composition & method & activation energy of diffusion [kJ/mol] \\
\hline
Al (polycrystal, for Al, 723 to 923 K) & experiment & 142.4 \\
Cu (for S, 1073 to 1273 K) & experiment & 206.6 \\
Fe (pure annealed iron, lattice migration energy, for H) & experiment & 7 \\
NaAlSiO4 (nepheline, 4He, natural mineral, excess 4He present, for He) & experiment & 134 \\
Pr7O12 (ι, for O, 1103 to 1203 K) & experiment & 79.947 \\
U (polycrystal, γ, for Co, 1056 to 1263 K) & experiment & 52.6 \\
MgO (for Ni, 1473 to 1573 K) & experiment & 173.74 \\
Ni (chemical interdiffusion, 0-0.17 mol% Al, for Al, 1073 to 1243 K) & experiment & 250 \\
Nb0.075Zr0.85Mo0.075 (polycrystal, for Zr, 1473 to 1773 K) & experiment & 230.3 \\
SiO2 (β quartz, 18O exchange with O2, below 0.1 MPa, for O, 1283 to 1493 K) & experiment & 230 \\
CaAl2Si2O8 (anorthite, dry, for O) & experiment & 234 \\
Fe (α, interstitial diffusion, for N) & experiment & 77 \\
MgAl2O4 (lattice diffusion, for Cr, 1673 to 1923 K) & experiment & 337 \\
InAs (for Se, 900 to 1200 K) & experiment & 212 \\
Be (for Be, in the basal plane, 836 to 1321 K) & experiment & 157 \\
Al0.2680Ni0.7320 (polycrystal, for Ni, 1273 to 1623 K) & experiment & 300.3 \\